{"formula": "Fe2TiO4 (Fd-3m, spinel)", "source": "measured", "unit cell": "a = 8.5 Å"}
{"formula": "La (Im-3m, bcc, high-temperature form, above 865 C)", "source": "measured", "unit cell": "a = 4.26 Å"}
{"formula": "ZrSiO4 (I41/amd, zircon)", "source": "measured", "unit cell": "a = 6.63 Å, c = 6.02 Å"}
{"formula": "Na8Al6Si6O24(SO4) (nosean, sodalite type)", "source": "measured", "unit cell": "a = 9.05 Å"}
{"formula": "Ni(IO3)2 (monoclinic)", "source": "measured", "unit cell": "a = 5.67 Å, b = 5.1 Å, c = 8.95 Å"}
{"formula": "TlF (orthorhombic)", "source": "measured", "unit cell": "a = 5.18 Å, b = 5.495 Å, c = 6.08 Å"}
{"formula": "Al (temperature not stated; used for T = 0 calculation)", "source": "measured", "unit cell": "a = 4.032 Å"}
{"formula": "CaSn3 (Pm-3m, L1_2)", "source": "measured", "unit cell": "a = 4.73 Å"}